Reported measurements

As measured, PbSe (clausthalite) is found to have a density of 8.2 g/cm³.

Mg3F3(BO3) (P63/m, fluoborite, natural mineral) was studied experimentally, and its density equals 2.98 g/cm³.

As measured, SiO2 (amorphous, film, thermally grown, wet oxidation) is found to have a density of 2.18 g/cm³.

As measured, ZrO2 (cubic, stabilised with CaO) is found to have a density of 5.9 g/cm³.

As measured, MgSiO3 (enstatite) is found to have a density of 3.21 g/cm³.

As measured, TiO2 (P42/mnm, rutile, natural crystal, approximate specific gravity) is found to have a density of 4.25 g/cm³.

As measured, CrSi (cubic, theoretical density) is found to have a density of 5.43 g/cm³.

LiF (293 K) was studied experimentally, and its density equals 2.6406 g/cm³.

As measured, Cu2CdSiS4 (Pmn21, wurtz-stannite, 300 K) is found to have a density of 4.258 g/cm³.

As measured, (NH4)2SiF6 (bararite) is found to have a density of 2.152 g/cm³.

Nb (initial density of shock-compression sample) was studied experimentally, and its density equals 8.6 g/cm³.

Cu2GeS3 (L.T.) was studied experimentally, and its density equals 4.46 g/cm³.